GaAs (for Mg, 1198 to 1373 K) | experimental | diffusion prefactor D0 0.03 cm²/s
Cu0.795Sn0.205 (for Cu, 713 to 848 K) | experimental | diffusion prefactor D0 4.7 cm²/s
Fe (polycrystal, γ, for Fe, 1443 to 1634 K) | experimental | diffusion prefactor D0 0.49 cm²/s
Li (divacancy term of two-exponential fit, for Li) | experimental | diffusion prefactor D0 9.5 cm²/s
InSb (for Hg) | experimental | diffusion prefactor D0 4e-06 cm²/s
Ni (low-temperature regime, from jump frequencies in dilute Ni alloys, for D, 125 to 160 K) | experimental | diffusion prefactor D0 0.00088 cm²/s
Fe (γ, chemical diffusion, 0-0.59 at% Mo, for Mo, 1423 to 1533 K) | experimental | diffusion prefactor D0 0.068 cm²/s
Si (intrinsic, for Bi) | experimental | diffusion prefactor D0 396 cm²/s